## Mo0.2W0.8 (polycrystal, for Mo, 2073 to 3073 K)
Experimental results
activation energy of diffusion: 82 kcal/mol

## Al2O3 (corundum, for O)
Experimental results
activation energy of diffusion: 152 kcal/mol

## Ti (polycrystal, beta, for Ag, 1213 to 1843 K)
Experimental results
activation energy of diffusion: 43.2 kcal/mol

## Cu (for Ag)
Experimental results
activation energy of diffusion: 46.5 kcal/mol

## Cu (polycrystal, for Ge, 1113 to 1323 K)
Experimental results
activation energy of diffusion: 44.31 kcal/mol

## Ag (polycrystal, volume diffusion, high temperatures above about 700 C, for Ag)
Experimental results
activation energy of diffusion: 45.95 kcal/mol

## Fe (polycrystal, α, for Co, 911 to 1041 K)
Experimental results
activation energy of diffusion: 62.2 kcal/mol

## NiO (interdiffusion coefficient, at Al mole fraction 0.015, for Al)
Experimental results
activation energy of diffusion: 44 kcal/mol

## ZrN0.95 (Fm-3m, polycrystal, rock-salt, for C, 2303 to 2963 K)
Experimental results
activation energy of diffusion: 92.1 kcal/mol

## Ti (polycrystal, β, low-activation-energy term of two-exponential fit, for Ni, 1203 to 1923 K)
Experimental results
activation energy of diffusion: 31.6 kcal/mol

## Ti (polycrystal, β, higher-energy term of two, for Nb, 1273 to 1873 K)
Experimental results
activation energy of diffusion: 73 kcal/mol

## Fe0.98Sb0.02 (chemical interdiffusion, for Sb, 1053 to 1223 K)
Experimental results
activation energy of diffusion: 56.7 kcal/mol

## Cd (for In, in the basal plane, 433 to 573 K)
Experimental results
activation energy of diffusion: 16.94 kcal/mol

## CaAl2(Al2Si2O10)(OH)2 (margarite, high-temperature volume diffusion part, for Ar, 773 to 1273 K)
Experimental results
activation energy of diffusion: 53.7 kcal/mol

## Ta (polycrystal, for C, 1473 to 1873 K)
Experimental results
activation energy of diffusion: 43 kcal/mol

## Co (for C, 1073 to 1673 K)
Experimental results
activation energy of diffusion: 36.7 kcal/mol